Experimental results

## TiC0.89 (for C, 1673 to 2553 K)
Measured results
activation energy of diffusion: 4.68 eV

## KBr (vacancy-pair contribution only, for Br)
Measured results
activation energy of diffusion: 2.6 eV

## BaF2 (above 1000 C, after neutron irradiation, independent of dose, for Xe)
Measured results
activation energy of diffusion: 3.7 eV

## Si (for Mn, 1173 to 1473 K)
Measured results
activation energy of diffusion: 0.63 eV

## W (for S, along [110], 2173 to 2473 K)
Measured results
activation energy of diffusion: 3.0268 eV

## Ge (low dopant concentration, for Sb)
Measured results
activation energy of diffusion: 2.42 eV

## Xe (solid, for Xe)
Measured results
activation energy of diffusion: 0.3196 eV

## Si (approximate average, moderate doping, for B, 1223 to 1473 K)
Measured results
activation energy of diffusion: 3.69 eV

## KAl11O17 (β-alumina, self-diffusion of the mobile ion, for K)
Measured results
activation energy of diffusion: 0.233 eV

## GaAs (for Sn)
Measured results
activation energy of diffusion: 2.5 eV

## Ge (slow component, for Ag, 1073 to 1173 K)
Measured results
activation energy of diffusion: 2.23 eV

## Pb (for Ag)
Measured results
activation energy of diffusion: 0.63 eV

## Fe (Im-3m, bcc, for Fe)
Measured results
activation energy of diffusion: 2.55 eV

## Ag0.564Mg0.436 (β, joint fit for 43.6 and 43.8 at.% Mg, for Ag, 873 to 973 K)
Measured results
activation energy of diffusion: 1.6001 eV

## Si (singly negative vacancy component, for Sb)
Measured results
activation energy of diffusion: 4 eV

## Ti0.98V0.02 (β, for V, 1173 to 1521 K)
Measured results
activation energy of diffusion: 1.7172 eV

## HfO2 (ceramic, monoclinic, tracer diffusion in bulk, approximate, for O)
Measured results
activation energy of diffusion: 0.5 eV

## Si (neutral vacancy component, for B)
Measured results
activation energy of diffusion: 3.36 eV

## Ni2Si (polycrystal, orthorhombic, for Ni, 923 to 1183 K)
Measured results
activation energy of diffusion: 2.48 eV

## ZrO2 (oxygen pressure 0.4 atm, for O, 1073 to 1273 K)
Measured results
activation energy of diffusion: 2.43 eV

## LaSn3 (Pm-3m, Cu3Au type, jump-frequency activation enthalpy, Cd tracer on Sn sublattice, phase boundary B, for Cd)
Measured results
activation energy of diffusion: 1.2 eV

## Ni (dilute solute, about 1% alloy diffusion couple, for Al)
Measured results
activation energy of diffusion: 2.7776 eV

## Cu (for Cu)
Measured results
activation energy of diffusion: 2.0425 eV

## Pb (for Sn)
Measured results
activation energy of diffusion: 1.1297 eV